Laboratory data

compound & method & vacancy migration energy [eV] \\
\hline
Si (doubly positive vacancy) & experiment & 0.33 \\
KCl (analysis with Debye-Hückel (Lidiard) corrections, for K) & experiment & 0.76 \\